Values from experiment

| compound | unit cell, experimental |
|---|---|
| FeSi | a = 4.483 Å |
| Li6WN4 (P42/nmc, fluorite-derived) | a = 6.679 Å, c = 4.927 Å |
| NaMg2(OH)(SO3)2(H2O) | a = 8.905 Å, b = 7.845 Å, c = 6.315 Å |
| H0.3MoO3 | a = 3.896 Å, b = 14.066 Å, c = 3.736 Å |
| SmNi4B (P6/mmm, 298 K) | c = 6.954 Å |
| CoRh2Te4 (P-3m1, trigonal, 298 K) | c = 5.429 Å |
| CoSb3 (Im-3, skutterudite, 298 K) | a = 9.039 Å |
| CsH2PO4 (paraelectric monoclinic) | a = 7.912 Å, b = 6.383 Å, c = 4.881 Å |
| Ca (Fm-3m, fcc) | a = 5.58 Å |
| SrC2 (I4/mmm, C11, CaC2 type) | a = 4.1 Å, c = 6.68 Å |
| AgPbBiTe3 (cubic) | a = 6.29 Å |
| Al2CoO4 (cubic) | a = 8.117 Å |
| Na3V2(PO4)2F3 (P42/mnm) | c = 10.74 Å |
| CaMg(SiO3)2 (diopside, 298 K) | a = 9.743 Å, b = 8.923 Å, c = 5.251 Å |
| AgBi3S5 | a = 13.3 Å, b = 4.05 Å, c = 16.5 Å |
| K3Bi (hexagonal) | a = 6.19 Å, c = 10.955 Å |
| AlAsO4 (orthorhombic, high-pressure phase prepared at 4-7 GPa) | a = 5.54 Å, b = 8.251 Å, c = 6.024 Å |
| Pd2As (palladoarsenide) | a = 9.24 Å, b = 8.47 Å, c = 10.45 Å |
| Ag4Pb4Sb12S24 (andorite IV (quatrandorite), monoclinic) | a = 19.169 Å, b = 17.16 Å, c = 13.042 Å |
| Co(IO3)2(H2O)2 | a = 6.7 Å, b = 10.98 Å, c = 4.923 Å |
| Nb3Sn (Pm-3n, A15, bronze-processed wire filaments, reacted 750 C/138 h, 300 K) | a = 5.289 Å |
| NH4Mn(PO3)3 (P-6c2, powder, benitoite type) | a = 6.771 Å, c = 10.026 Å |
| Mg0.65Fe0.39Al1.96O4 (Fd-3m, spinel, natural pleonaste) | a = 8.12 Å |
| PrPt2 (Fd-3m, MgCu2 type) | a = 7.711 Å |